- Rb2MoCl6: Curie-Weiss temperature (measured) -176 K
- EuZn2As2 (powder): Curie-Weiss temperature (measured) 20 K
- CeRhGe (Pnma, TiNiSi type): Curie-Weiss temperature (measured) -56 K
- TmAgSe2 (polycrystal, ErAgSe2 type, Curie-Weiss fit 40-300 K): Curie-Weiss temperature (measured) -15 K
- Fe0.91O (970 to 1500 K): Curie-Weiss temperature (measured) -100 K
- VCl2: Curie-Weiss temperature (measured) -437 K
- NdNi2B2C: Curie-Weiss temperature (measured) -2.3 K
- Pr2O3 (hexagonal): Curie-Weiss temperature (measured) -64 K
- TbCoO3 (powder, fit below 350 K): Curie-Weiss temperature (measured) -2 K
- Dy6Mn23: Curie-Weiss temperature (measured) 25 K
- Cu0.948Mn0.052 (annealed spin-glass alloy, Curie-Weiss fit between T0 and 2T0): Curie-Weiss temperature (measured) -6.5 K
- La2Ca2MnO7 (layered perovskite): Curie-Weiss temperature (measured) -31 K
- GdMn4Al8 (I4/mmm, ThMn12 type): Curie-Weiss temperature (measured) 4 K
- LaNiO3 (fit with temperature-independent susceptibility): Curie-Weiss temperature (measured) -5 K
- Cr2S3 (trigonal, fitted over 210-1100 K): Curie-Weiss temperature (measured) -525 K
- LaCo0.9Mg0.1O3: Curie-Weiss temperature (measured) -134 K
- CsMnI3 (Curie-Weiss fit above 195 K): Curie-Weiss temperature (measured) -165 K
- CrCl2(NH3)2: Curie-Weiss temperature (measured) -40 K
- Cr2F5: Curie-Weiss temperature (measured) -95 K
- Cr0.006Au0.994 (approximate, spin-glass alloy): Curie-Weiss temperature (measured) 0 K
- MnI2 (fit 35-200 K): Curie-Weiss temperature (measured) -4 K
- Tb (polycrystalline average): Curie-Weiss temperature (measured) 232 K
- KO2 (IV, fit below 80 K): Curie-Weiss temperature (measured) 2.3 K
- CeCoSi3 (I4mm, BaNiSn3 type): Curie-Weiss temperature (measured) -840 K